Measured properties

compound & method & unit cell \\
\hline
Pr0.67Sr0.33Mn0.99Fe0.01O3 (ceramic, orthorhombic perovskite, 298 K) & experiment & a = 5.451 Å, b = 7.703 Å, c = 5.479 Å \\
BaBiO3 (monoclinic) & experiment & a = 6.19 Å, b = 6.15 Å, c = 8.68 Å \\
Li3NbSe3 & experiment & b = 3.48 Å, c = 17 Å \\
Gd2O3 (monoclinic) & experiment & a = 14.06 Å, b = 3.55 Å \\
Li1.06Ni0.5Co0.2Mn0.3O2 (R-3m, powder, synthesised at 940 C) & experiment & a = 2.873 Å, c = 14.247 Å \\
BaB6 (cP7) & experiment & a = 4.27 Å \\
K2CO3 (P63/mmc, α, 773 K) & experiment & a = 5.66 Å \\
Ti0.95Rh0.05 (Im-3m, bcc (βTi)) & experiment & a = 3.264 Å \\
GdCrO3 (GdFeO3 type) & experiment & a = 5.312 Å, b = 5.514 Å, c = 7.611 Å \\
CrSb (P63/mmc, NiAs type) & experiment & a = 4.13 Å, c = 5.51 Å \\
Nd(BrO3)3(H2O)9 (hexagonal) & experiment & a = 11.73 Å, c = 6.76 Å \\
Ta4.5Si (hexagonal) & experiment & a = 6.093 Å, c = 4.909 Å \\
Al2O3 (R-3c, α (corundum), 304 K) & experiment & a = 4.763 Å, c = 13.003 Å \\
Cs2CdGe3S8 (orthorhombic) & experiment & a = 7.419 Å, b = 12.51 Å, c = 17.084 Å \\
W (cubic, 293 K) & experiment & a = 3.165 Å \\
K2Pb(SO4)2 (R-3m, palmierite) & experiment & a = 5.497 Å, c = 20.86 Å \\
ErAlSi (I41/amd, powder, α-ThSi2 type) & experiment & a = 4.224 Å, c = 14.526 Å \\
SiO2 (quartz (low, below 573 C)) & experiment & a = 4.913 Å, c = 5.404 Å \\
Nb3Ge0.9Te6 (orthorhombic, Ge content approximate (x about 0.9)) & experiment & c = 11.524 Å \\
Pb3Sn4FeSb2S14 (cylindrite, pseudohexagonal subcell of two-subcell structure) & experiment & a = 11.709 Å, b = 3.67 Å, c = 6.32 Å \\
UO3 (Pm-3m, ReO3 type, unstable form) & experiment & a = 4.156 Å \\
AgZnF3 (Pm-3m, cubic perovskite) & experiment & a = 3.98 Å \\
ThP0.75 (Fm-3m, NaCl type) & experiment & a = 5.818 Å \\
CaAl2Si2O8 (anorthite) & experiment & a = 8.177 Å, b = 12.877 Å, c = 7.085 Å \\